Laboratory data

Task: give the experimental result for Pb (Fm-3m, fcc, solid at melting point, 600.6 K).
Answer: density 11 g/cm³

Task: give the experimental result for K2Zn(SO4)2(H2O)6 (293 K).
Answer: density 2.2458 g/cm³